Measurements on TiSb (P63/mmc, B8_1) yield a unit cell of a = 4.115 Å, c = 6.264 Å.
By experiment, one obtains for Mn (γ, tetragonally distorted fcc cell) a unit cell of a = 3.782 Å, c = 3.533 Å.
By experiment, one obtains for NaCoO2 (α, O'3) a unit cell of a = 4.988 Å, b = 2.88 Å, c = 6.17 Å.
Measurements on CeAl (polycrystal, CeAl type) yield a unit cell of a = 9.27 Å, b = 7.68 Å, c = 5.76 Å.
Measurements on NiPt (P4/mmm, L1_0, below 600 C) yield a unit cell of a = 3.821 Å, c = 3.591 Å.
By experiment, one obtains for Cu2O (cubic, 300 K) a unit cell of a = 4.27 Å.
By experiment, one obtains for In3AsSe3 (cubic) a unit cell of a = 5.826 Å.
Measurements on LiZrSe2 yield a unit cell of a = 3.73 Å, c = 6.66 Å.
Measurements on LaOCl (P4/nmm, powder, PbFCl type, 640 K) yield a unit cell of a = 4.141 Å, c = 6.911 Å.
Measurements on LaCl3(H2O)7 (pseudomonoclinic A-centred cell, Z=4, 298 K) yield a unit cell of b = 10.69 Å.
Measurements on ZnCo2O4 (Fd-3m, spinel) yield a unit cell of a = 8.06 Å.
By experiment, one obtains for Sc3AlC (antiperovskite) a unit cell of a = 4.48 Å.
Measurements on Cs2LiCrF6 (R-3m, 12L elpasolite, Cs2NaCrF6 type, metastable high-pressure form) yield a unit cell of a = 6.162 Å, c = 29.38 Å.
Measurements on Cs3C60 (Fm-3m, powder, fcc, refined composition Cs2.901C60) yield a unit cell of a = 14.762 Å.
By experiment, one obtains for Gd (P63/mmc, hcp, 293 K) a unit cell of a = 3.629 Å, c = 5.76 Å.
Measurements on NbC0.91 (Fm-3m, B1 (NaCl type)) yield a unit cell of a = 4.466 Å.